Experimental results

AlN | lab-measured | thermal conductivity 220 W/(m K)
(BiS)1.2(TiS2)2 (polycrystal, misfit-layered, lattice part, textured polycrystal, in the basal plane, 770 K) | lab-measured | thermal conductivity 0.3 W/(m K)
Al2O3 (ceramic, 99.9% alumina, ivory grade, 293 K) | lab-measured | thermal conductivity 39 W/(m K)
C (graphite, pyrolytic, in the basal plane, 1500 K) | lab-measured | thermal conductivity 357 W/(m K)
Si (substrate) | lab-measured | thermal conductivity 150 W/(m K)
ZrO2 (Fm-3m, cubic fluorite) | lab-measured | thermal conductivity 2.1 W/(m K)
SiC (ceramic, α, sintered, under 1% sintering aid, 298 K) | lab-measured | thermal conductivity 125 W/(m K)
LiF (cubic) | lab-measured | thermal conductivity 11 W/(m K)
TiC (293 K) | lab-measured | thermal conductivity 24 W/(m K)
BeO (ceramic) | lab-measured | thermal conductivity 220 W/(m K)
Ge0.3Si0.7 (1.5e+20 carriers per cm³, n-type, P-doped, 573 K) | lab-measured | thermal conductivity 4.3 W/(m K)
Pt (373 K) | lab-measured | thermal conductivity 72 W/(m K)
Mo (173 K) | lab-measured | thermal conductivity 146 W/(m K)
BeO (ceramic, 99.5% BeO, 293 K) | lab-measured | thermal conductivity 251 W/(m K)
Pt0.442Rh0.558 (60 wt% Pt, 40 wt% Rh, 800 K) | lab-measured | thermal conductivity 65 W/(m K)
Ti (highest-purity specimen, 100 K) | lab-measured | thermal conductivity 31 W/(m K)
In (superconducting state, typical, depends on purity, 0.6 K) | lab-measured | thermal conductivity 7 W/(m K)
LiLuF4 (along a, 202 K) | lab-measured | thermal conductivity 8.1 W/(m K)
KCl (273 K) | lab-measured | thermal conductivity 7 W/(m K)
W (800 K) | lab-measured | thermal conductivity 128 W/(m K)
GaP (473 K) | lab-measured | thermal conductivity 46 W/(m K)
ZrO2 (ceramic, cubic) | lab-measured | thermal conductivity 2 W/(m K)
SiC (ceramic, sintered, 293 K) | lab-measured | thermal conductivity 63 W/(m K)
Cu (commercial purity Cu-ETP) | lab-measured | thermal conductivity 385 W/(m K)